Laboratory data

[experimental] Fe0.20Ni0.80 (cubic): magnetic order = ferromagnetic
[experimental] Mn(ReO4)2 (P-3m1, powder): magnetic order = antiferromagnetic
[experimental] TlMnF4 (collinear): magnetic order = antiferromagnetic
[experimental] K2Mn0.939Fe0.061F4: magnetic order = antiferromagnetic
[experimental] CeP (Fm-3m, NaCl type): magnetic order = antiferromagnetic
[experimental] BiFeO3 (R3c, R3c rhombohedral perovskite, G-type with long-period incommensurate cycloid): magnetic order = antiferromagnetic
[experimental] HoRu2Ge2: magnetic order = antiferromagnetic
[experimental] Fe2S3 (γ (spinel)): magnetic order = ferrimagnetic
[experimental] ErNiAl4: magnetic order = antiferromagnetic
[experimental] Mn0.57Ge0.43 (amorphous, film): magnetic order = ferromagnetic
[experimental] Fe0.5Mn0.5 (γ): magnetic order = antiferromagnetic
[experimental] CaIrO3 (Cmcm, post-perovskite, stripe-type, canted with weak ferromagnetic component along b): magnetic order = antiferromagnetic
[experimental] RbFeSe2: magnetic order = antiferromagnetic
[experimental] Tb (below 218 K): magnetic order = ferromagnetic
[experimental] Mn3Ga (D0_22): magnetic order = ferrimagnetic
[experimental] MnO (type II): magnetic order = antiferromagnetic
[experimental] CeB6 (dipolar order below 2.3 K): magnetic order = antiferromagnetic
[experimental] SmRh4B4 (P42/nmc, CeCo4B4 type): magnetic order = antiferromagnetic
[experimental] MnO (Fm-3m, NaCl type, fcc type 2): magnetic order = antiferromagnetic
[experimental] Gd80Au20 (amorphous): magnetic order = ferromagnetic
[experimental] FeTe (commensurate long-range order): magnetic order = antiferromagnetic
[experimental] Co (hexagonal): magnetic order = ferromagnetic
[experimental] NiO (type II fcc order): magnetic order = antiferromagnetic
[experimental] LuMnO3 (P63cm, hexagonal): magnetic order = antiferromagnetic